Th (Fm-3m, fcc) | experimental | vacancy formation energy 1.28 eV
Au (for Au) | experimental | vacancy formation energy 0.98 eV
Pb | experimental | vacancy formation energy 0.49 eV